Values from experiment

Researchers measured EuNbO3 (300 K) and found that its resistivity is 5000 μΩ cm. When Rb (273 K) is measured, the resistivity is 11.3 μΩ cm.